Measured properties

RbBr (300 K) | measured | Grüneisen parameter 1.5
Ne (solid) | measured | Grüneisen parameter 2.5
Tl | measured | Grüneisen parameter 2.2
BaF2 (Fm-3m, fluorite) | measured | Grüneisen parameter 1.6
NaCl (Fm-3m, rock salt, 297 K) | measured | Grüneisen parameter 1.6
KCl (Fm-3m, NaCl structure, thermodynamic, 298 K) | measured | Grüneisen parameter 1.5
Au (298 K) | measured | Grüneisen parameter 3.1
Pb (fcc, from expansion, compressibility and heat capacity, 298 K) | measured | Grüneisen parameter 2.7
Ca3Al2(SiO4)3 (Ia-3d, grossular garnet, 300 K) | measured | Grüneisen parameter 1.2
Mg | measured | Grüneisen parameter 1.5
RbI (Fm-3m, NaCl structure, thermodynamic, low temperature) | measured | Grüneisen parameter -0.18
Fe (bcc) | measured | Grüneisen parameter 1.9
SrMoO4 (Hill average from single-crystal elastic constants, 298 K) | measured | Grüneisen parameter 0.99
Ag (Fm-3m, fcc, from thermal expansion, bulk modulus and heat capacity) | measured | Grüneisen parameter 2.3
La3S4 (high-temperature value) | measured | Grüneisen parameter 2
In | measured | Grüneisen parameter 2.4
K (293 K) | measured | Grüneisen parameter 1.3
BeO (hexagonal, high-temperature value) | measured | Grüneisen parameter 1.4
Ni (from expansion, compressibility and specific heat) | measured | Grüneisen parameter 1.7
ZnSe (F-43m, zincblende, low-temperature limit, from thermal expansion) | measured | Grüneisen parameter 0
LiCl (Fm-3m, NaCl structure, thermodynamic, 298 K) | measured | Grüneisen parameter 1.7
W (bcc, from expansion, compressibility and heat capacity, 298 K) | measured | Grüneisen parameter 1.6
CdS (298 K) | measured | Grüneisen parameter 0.49
Ta (298 K) | measured | Grüneisen parameter 1.7
KF (Fm-3m, NaCl structure) | measured | Grüneisen parameter 1.5
Bi | measured | Grüneisen parameter 1
Al (fcc) | measured | Grüneisen parameter 2.2
K | measured | Grüneisen parameter 1.2
LiF (Fm-3m, NaCl structure, thermodynamic, 298 K) | measured | Grüneisen parameter 1.6
Mg2SiO4 (wadsleyite, 300 K) | measured | Grüneisen parameter 1.3
Ag | measured | Grüneisen parameter 2.4
RbCl (Fm-3m, NaCl structure, 298 K) | measured | Grüneisen parameter 1.6